Values from experiment

By experiment, one obtains for Si (density-of-states average) an electron mass of 0.36 m_e.
By experiment, one obtains for TlBr (cubic, polaron) an electron mass of 0.5 m_e.
Measurements on CdTe (no anisotropy found) yield an electron mass of 0.096 m_e.
Measurements on GaAs (low temperature) yield an electron mass of 0.067 m_e.